Experimental results

formula, source, melting point [°C]
NaNH2, lab-measured, 210
Al2O3 (α), lab-measured, 2048
MgF2, lab-measured, 1271
"KN3 (I4/mcm, tetragonal, F5_2)", lab-measured, 354